By experiment, one obtains for PbTe (298 K) a band gap of 0.3 eV. Measurements on CdTe (F-43m, zincblende, 300 K) yield a band gap of 1.56 eV. Measurements on ZnS (F-43m, zincblende, conduction-band minimum at Gamma, 298 K) yield a band gap of 3.68 eV. Measurements on GaAs (linear extrapolation to 0 K from high-temperature intrinsic carrier concentration, Hall coefficient and conductivity, 0 K) yield a band gap of 1.53 eV. By experiment, one obtains for HfO2 (film, approximate) a band gap of 5.7 eV. Measurements on In0.58Ga0.42As0.93P0.07 (film, 300 K) yield a band gap of 0.8 eV. By experiment, one obtains for Li2Cs4Ge2S5(S2)Cl2 (orthorhombic) a band gap of 2.92 eV. By experiment, one obtains for CuInSe2 (chalcopyrite, 298 K) a band gap of 1.0 eV. Measurements on PbS yield a band gap of 0.28 eV. Measurements on GaSb (F-43m, sphalerite, at Γ) yield a band gap of 0.72 eV. Measurements on BP (F-43m, zincblende, 300 K) yield a band gap of 2.1 eV. By experiment, one obtains for GaSb a band gap of 0.78 eV.